- WO2 (film, 4f5/2, in passive film on Ni superalloy, for W): core-level binding energy (experimental) 36 eV
- K2Fe4O7 (powder, hexagonal, 2p1/2, for Fe): core-level binding energy (experimental) 724.2 eV
- Gd (4d, doublet not resolved, for Gd): core-level binding energy (experimental) 141 eV
- SiC (F-43m, film, (111) face, 3C, Si 2p, Si-rich surface after annealing under Si flux, for Si): core-level binding energy (experimental) 100.9 eV
- Li2O2 (O 1s, peak assigned to Li2O2 on lithiated graphite surface, for O): core-level binding energy (experimental) 530.2 eV
- CeO2 (film, 3d5/2, middle component of multiplet, C 1s at 284.6 eV, for Ce): core-level binding energy (experimental) 888.5 eV
- Ge (3d5/2, relative to valence band top, for Ge): core-level binding energy (experimental) 29.1 eV
- Ce (5p3/2, for Ce): core-level binding energy (experimental) 17 eV
- WSe2 (film, 2H, 3d3/2, for Se): core-level binding energy (experimental) 55.37 eV
- Y2Mo3O12 (3d5/2, 5 mol% Ce3+ doped, for Y): core-level binding energy (experimental) 156 eV
- CsI (4p3/2, for Cs): core-level binding energy (experimental) 158.8 eV
- Cu3Au (2p3/2, for Cu): core-level binding energy (experimental) 931.8 eV
- KCl (2p3/2, for Cl): core-level binding energy (experimental) 199.2 eV
- Ag2O (film, Ag 3d5/2, for Ag): core-level binding energy (experimental) 367.2 eV
- Te (N4,5 (4d), for Te): core-level binding energy (experimental) 40 eV
- WO3 (film, hexagonal, 4f7/2, C 1s reference 284.6 eV, for W): core-level binding energy (experimental) 35.95 eV
- LaNi5 (P6/mmm, CaCu5 type, 2p3/2, relative to Fermi level, for Ni): core-level binding energy (experimental) 852.8 eV
- Sm2SrAl2O7 (powder, 1s, Al-O component, for O): core-level binding energy (experimental) 528.19 eV
- UO2 (uraninite, 4f7/2, fitted component in mixed UO2 and uranium fluoride sample, for U): core-level binding energy (experimental) 381.1 eV
- SnO (3d5/2, C 1s read at 286.3 eV, for Sn): core-level binding energy (experimental) 487.4 eV
- Ta (3p3/2, for Ta): core-level binding energy (experimental) 2194 eV
- CaCO3 (powder, 2p3/2, for Ca): core-level binding energy (experimental) 347.5 eV
- Ag (3d5/2, Fermi level reference, for Ag): core-level binding energy (experimental) 368.21 eV
- Ag0.75Au0.25 (3p1/2, for Ag): core-level binding energy (experimental) 603.7 eV
- Te (3p1/2, for Te): core-level binding energy (experimental) 870.8 eV
- Ag (4s, for Ag): core-level binding energy (experimental) 96 eV
- Ag (3d5/2, Al K-alpha source, for Ag): core-level binding energy (experimental) 368.26 eV
- Ti2O3 (film, Ti 2p, weak peak, surface oxide on annealed B-implanted Ni-Ti alloy, for Ti): core-level binding energy (experimental) 456.9 eV
- Si (Si 2p, approximate, for Si): core-level binding energy (experimental) 99 eV
- KI (3p3/2, for I): core-level binding energy (experimental) 874 eV
- (NH4)4NiMo6O24H6 (3d5/2, for Mo): core-level binding energy (experimental) 231.6 eV
- Th (4d5/2, for Th): core-level binding energy (experimental) 677 eV